## SiC (bulk form)
Measured results
Young's modulus: 450 GPa

## Al2O3
Measured results
Young's modulus: 353 GPa

## Al3Ni (Pnma)
Measured results
Young's modulus: 143 GPa

## WS2 (monolayer, in the basal plane)
Measured results
Young's modulus: 270 GPa

## Cu0.71Zn0.29 (70/30 brass)
Measured results
Young's modulus: 100 GPa

## SiC (ceramic, mixed 4H/6H, powder with 3.36 wt% O, 3.15 g/cm3)
Measured results
Young's modulus: 405 GPa

## Zn (rolled)
Measured results
Young's modulus: 105 GPa

## CaCO3 (polycrystal, pressed powder compact, extrapolated to zero porosity, 298 K)
Measured results
Young's modulus: 88 GPa

## Si (298 K)
Measured results
Young's modulus: 162 GPa

## Mg (80 K)
Measured results
Young's modulus: 49 GPa

## Si (film, polycrystalline film, randomly oriented grains)
Measured results
Young's modulus: 164 GPa

## Bi2Te2.7Se0.3 (polycrystal, n-type, nanograined, hot-pressed)
Measured results
Young's modulus: 39 GPa

## InP (F-43m, (100) face, zincblende, approximate, 4.2 um radius spherical indenter, 298 K)
Measured results
Young's modulus: 82 GPa

## Ti0.978Nb0.022 (annealed 24 h at 900 C, water quenched, 298 K)
Measured results
Young's modulus: 108 GPa

## Au (polycrystal, coarse-grained, 20 K)
Measured results
Young's modulus: 84 GPa

## Al2O3 (whiskers)
Measured results
Young's modulus: 450 GPa